Laboratory data

Researchers measured NO2 (NO2 type (C26), cubic) and found that its unit cell is a = 7.77 Å.
When CaCO3 (aragonite, Pnam setting) is measured, the unit cell is a = 5.74 Å, b = 7.97 Å, c = 4.96 Å.
Researchers measured LaS and found that its unit cell is a = 5.86 Å.
When (NSCl)3 is measured, the unit cell is a = 5.49 Å, b = 11.14 Å, c = 6.05 Å.
When CaAl2Si3O10(H2O)3 (scolecite) is measured, the unit cell is a = 9.85 Å, c = 6.52 Å.
Researchers measured H3PO4(H2O)0.5 (monoclinic) and found that its unit cell is a = 7.92 Å, b = 12.99 Å, c = 7.47 Å.
Researchers measured ErCe2S4 (I-43d, Th3P4 type) and found that its unit cell is a = 8.59 Å.
Researchers measured Mo2C (hexagonal) and found that its unit cell is a = 3 Å, c = 4.72 Å.